Values from experiment

Measurements on BiOBr (powder, hierarchical microcrystals of nanoplates, 39 nm primary particles, diffuse reflectance) yield an optical gap of 2.76 eV.
By experiment, one obtains for OsSi2 (film, β, direct, strained nanocrystalline film annealed at 700 C, optical absorption) an optical gap of 0.74 eV.
Measurements on ZnS (film, spray pyrolysis film) yield an optical gap of 3.32 eV.
Measurements on CdCr2Se4 (Fd-3m, spinel, optical absorption edge, 190 K) yield an optical gap of 1.35 eV.
By experiment, one obtains for ZnO (film, Ga-doped, magnetron sputtered at 250 C) an optical gap of 3.72 eV.
Measurements on Al2Te3 (300 K) yield an optical gap of 2.2 eV.
Measurements on Cs3Sb2I9 (film, layered (2-D)) yield an optical gap of 2.05 eV.
By experiment, one obtains for HfSe2 (P-3m1, CdI2 type, indirect, optical absorption) an optical gap of 1.13 eV.
Measurements on ZnO (P63mc, film, wurtzite, direct, film annealed at 400 °C, Tauc) yield an optical gap of 3.23 eV.
Measurements on AgBr (mostly optical gaps, may exceed electronic gap) yield an optical gap of 2.8 eV.
Measurements on CdSe0.35Te0.65 (F-43m, zincblende, fundamental absorption edge, 298 K) yield an optical gap of 1.34 eV.
Measurements on Sn0.94Tb0.06O2 (film, nominal 6 mol% Tb doping, spray pyrolysis, 56 nm grains) yield an optical gap of 3.36 eV.
Measurements on AgBiS2 (film, formed by heating Ag2S on Bi2S3 at 300-400 C in nitrogen) yield an optical gap of 0.95 eV.
Measurements on In2O3 (film, 7.4e+20 carriers per cm³, oxygen-deficient InxOy doped with 2 at.% Sn, spray-deposited) yield an optical gap of 3.85 eV.
Measurements on Ca5(PO4)3(OH) (powder, direct, Tauc plot) yield an optical gap of 5.0 eV.
By experiment, one obtains for In2O3 (film, direct allowed, 70 nm thick, annealed at 400 C, Tauc plot) an optical gap of 3.6 eV.
By experiment, one obtains for CuInS2 (film, Cu/In ratio 0.99) an optical gap of 1.53 eV.
By experiment, one obtains for YBa2Cu3O6.0 (film, absorption edge, charge-transfer gap, epitaxial on MgO, optical transmittance, in the basal plane, 298 K) an optical gap of 1.5 eV.
Measurements on TiO2 (film, 0.01% Ag-doped, indirect-type Tauc plot, UV-Vis Tauc plot) yield an optical gap of 2.78 eV.
Measurements on B (R-3m, β-rhombohedral, steepest point of absorption edge, optical absorption, 298 K) yield an optical gap of 1.54 eV.
By experiment, one obtains for In2O3 (optical absorption, 300 K) an optical gap of 2.9 eV.
Measurements on CdS (coarse-grained, optical absorption) yield an optical gap of 2.4 eV.
By experiment, one obtains for CdO an optical gap of 2.3 eV.
By experiment, one obtains for Ge2Sb2Te5 (film, crystalline state, degenerate p-type) an optical gap of 0.5 eV.